Measured properties

Experiment gives InSb (labelled high frequency) a static permittivity of 17.7.